Measured properties

| composition | density [g/cm³], experimental |
|---|---|
| K (cubic) | 0.87 |
| NaHSO4 (298 K) | 2.4 |
| CaTiO3 (Pnma, perovskite, orthorhombic) | 4 |
| CsGa(SO4)2(H2O)12 | 2.1 |
| LiGaSiS4 (monoclinic, calculated from X-ray cell) | 2.6 |
| AlPO4 (rhombohedral, 298 K) | 2.6 |
| MgFe6Ge6 (P6/mmm) | 7.3 |
| AgBr (Fm-3m) | 6.5 |
| Ac (fcc, 298 K) | 10 |
| Hg2Cl2 | 7.2 |
| Sb (R-3m, rhombohedral) | 6.7 |
| GeBi2Te4 (trigonal, calculated from X-ray cell) | 7.5 |